Values from experiment

LiDyF4 (I41/a, scheelite) | measured | magnetic order antiferromagnetic
KMnF3 (perovskite, G-type) | measured | magnetic order antiferromagnetic
KFeF3 (powder, G-type) | measured | magnetic order antiferromagnetic
Ca3Ru2O7 (A-type, ferromagnetic RuO bilayers coupled antiferromagnetically) | measured | magnetic order antiferromagnetic
Gd0.215Co0.785 (amorphous, film) | measured | magnetic order ferrimagnetic
HoP (noncollinear (flopside) below 4.8 K, collinear from 4.8 to 5.4 K) | measured | magnetic order ferromagnetic
MnPt (ordered) | measured | magnetic order antiferromagnetic
La0.667Ca0.333MnO3 (film, perovskite) | measured | magnetic order ferromagnetic
MnO (powder, 4.2 K) | measured | magnetic order antiferromagnetic
NdOs4Sb12 (Im-3, filled skutterudite) | measured | magnetic order ferromagnetic
Fe2O3 (R-3c, hematite, below 260 K; weak canted ferromagnet at room temperature) | measured | magnetic order antiferromagnetic
FeBO3 (R-3c, canted, weak ferromagnetic moment) | measured | magnetic order antiferromagnetic
EuCo2P2 (I4/mmm, ThCr2Si2 type) | measured | magnetic order antiferromagnetic
FePd3 | measured | magnetic order ferromagnetic
Rb2AgF4 | measured | magnetic order ferromagnetic
GdPdSn (Pnma, TiNiSi type) | measured | magnetic order antiferromagnetic
Ca0.83CuO2 (long-range 3D order below about 10 K) | measured | magnetic order antiferromagnetic
LaCrO3 (G-type) | measured | magnetic order antiferromagnetic
GdNi2Fe2B | measured | magnetic order ferrimagnetic
Er2Gd1Ga0.25Fe4.75O12 (Ia-3d, garnet) | measured | magnetic order ferrimagnetic
NiMnO3 (ilmenite) | measured | magnetic order ferrimagnetic
Mn3Pt (non-collinear) | measured | magnetic order antiferromagnetic
TbCu3Fe4O12 (perovskite) | measured | magnetic order antiferromagnetic
Mn3Ge (D0_22, composition Mn3.4Ge) | measured | magnetic order ferrimagnetic
ErCo4B | measured | magnetic order ferrimagnetic
Fe3C (described as weakly ferromagnetic) | measured | magnetic order ferromagnetic
Nd2Fe13SiBH2.8 (P42/mnm) | measured | magnetic order ferromagnetic
Er (ferromagnetic spiral below 20 K) | measured | magnetic order ferromagnetic
HoMnO3 | measured | magnetic order antiferromagnetic
Mn (α, cubic) | measured | magnetic order antiferromagnetic
CrCs2Cl5(H2O)4 | measured | magnetic order antiferromagnetic
Gd5Si4 | measured | magnetic order ferromagnetic